Laboratory data

As measured, W (atomisation enthalpy at 298 K, 298 K) is found to have a cohesive energy of 849 kJ/mol.
Sc (standard enthalpy of atomization) was studied experimentally, and its cohesive energy equals 390 kJ/mol.
In (heat of atomization at 298 K, 298 K) was studied experimentally, and its cohesive energy equals 244 kJ/mol.
As measured, Cu (0 K) is found to have a cohesive energy of 336 kJ/mol.